[experimental] YBa2Cu3O6 (powder, tetragonal, maximum ordered moment per magnetic Cu, x near 0 in O6+x, for Cu): ordered moment = 0.66 μB